CuInSnS4 (cubic) | measured | density 4.906 g/cm³
BeCl2 (orthorhombic, 298 K) | measured | density 1.9 g/cm³
SmFe10Mo2 (I4/mmm, ThMn12 type, theoretical density from lattice constants) | measured | density 8.4387 g/cm³
C (amorphous, film, evaporated carbon, 0% sp3, hydrogen-free) | measured | density 1.9 g/cm³
V (specific gravity of solid metal) | measured | density 6.1 g/cm³
CaCO3 (Pnma, aragonite, given as specific gravity) | measured | density 2.91 g/cm³
Ni0.919Ti0.081 (polycrystal, 293 K) | measured | density 8.61 g/cm³
(H2P4)3 (292 K) | measured | density 1.83 g/cm³
VSi2 (P6222, CrSi2 type, X-ray density) | measured | density 4.71 g/cm³
USi3 | measured | density 8.3 g/cm³
CuI (298 K) | measured | density 5.63 g/cm³
USiO4 (I41/amd, coffinite, zircon type, from X-ray cell) | measured | density 7.185 g/cm³